{"formula": "WV2O7 (monoclinic)", "source": "measured", "unit cell": "a = 24.4 Å, b = 7.44 Å, c = 3.95 Å"}
{"formula": "FeBr3", "source": "measured", "unit cell": "a = 6.42 Å, c = 18.4 Å"}
{"formula": "Ag2S (α, monoclinic)", "source": "measured", "unit cell": "b = 6.91 Å"}
{"formula": "MoO3 (molybdite)", "source": "measured", "unit cell": "a = 3.95 Å, b = 13.81 Å, c = 3.69 Å"}